Experimental results

According to lab measurements, La0.75Ca0.125Sr0.125MnO3 has a Curie temperature of 275 K.

According to lab measurements, DyOs2 has a Curie temperature of 15 K.

According to lab measurements, LaBaCo2O6 (ordered perovskite, approximate) has a Curie temperature of 175 K.

In the laboratory, GdAl2 (Fd-3m, C15) shows a Curie temperature of 176 K.

According to lab measurements, La0.7Ca0.25Sr0.05MnO3 has a Curie temperature of 275 K.

In the laboratory, Tb0.95Y0.05Co3B2 (read from a figure) shows a Curie temperature of 28.5 K.

According to lab measurements, GdCo2 (Fd-3m, C15) has a Curie temperature of 420 K.

According to lab measurements, HoGa has a Curie temperature of 63 K.

According to lab measurements, Cu0.5Fe0.5Cr2S4 (Fd-3m, polycrystal, spinel, approximate, in 5 kOe field) has a Curie temperature of 350 K.

In the laboratory, CoRh1.5Fe0.5O4 (Fd-3m, spinel) shows a Curie temperature of 160 K.

According to lab measurements, Ni41Co9Mn39Sb11 (austenite (Heusler parent phase), Curie point of the austenite parent phase) has a Curie temperature of 360 K.

In the laboratory, Ni3B7O13I (boracite, paramagnetic cubic to ferromagnetic monoclinic transition) shows a Curie temperature of 61.5 K.

In the laboratory, Fe (monolayer, one monolayer on Au(001)) shows a Curie temperature of 315 K.

According to lab measurements, GaCMn3 has a Curie temperature of 245 K.

In the laboratory, Fe3Ge (ε1 (cubic), approximate) shows a Curie temperature of 760 K.

According to lab measurements, Fe3P (I-4, Ni3P type) has a Curie temperature of 716 K.

According to lab measurements, La0.45Pr0.05Ca0.5MnO3 (polycrystal) has a Curie temperature of 235 K.

According to lab measurements, La0.65Ca0.3K0.05MnO3 (Pnma, powder, orthorhombic perovskite, in 50 mT field) has a Curie temperature of 285 K.

According to lab measurements, CoMn2O4 (quenched from 1250 C) has a Curie temperature of 105 K.

According to lab measurements, LaFe11.4Si1.6 (first-order transition) has a Curie temperature of 208 K.

According to lab measurements, La0.31Fe0.69 (amorphous, film, approximate) has a Curie temperature of 275 K.

In the laboratory, Tl3CrS3 (powder) shows a Curie temperature of 60 K.

According to lab measurements, Ce0.8Pr0.2Al2 (in a field of 19 kOe) has a Curie temperature of 11 K.

According to lab measurements, Fe1.2Co0.8P has a Curie temperature of 450 K.

In the laboratory, Er shows a Curie temperature of 21 K.

According to lab measurements, PrB4 (P4/mbm, UB4 type, grown from Al flux) has a Curie temperature of 24.2 K.

According to lab measurements, La1.7Bi0.3MnCoO6 (ordered perovskite) has a Curie temperature of 205 K.

In the laboratory, Al2Mn2O7 (monoclinic) shows a Curie temperature of 35 K.

In the laboratory, EuO (approximate) shows a Curie temperature of 69.6 K.

In the laboratory, Pr2Co13Mn4 shows a Curie temperature of 648 K.

In the laboratory, Sr1.85Pr0.15FeMoO6 (I4/m, polycrystal, tetragonal double perovskite) shows a Curie temperature of 426 K.

According to lab measurements, Gd0.6Lu0.4 has a Curie temperature of 95 K.